composition, source, electronic permittivity
LiF, measured, 2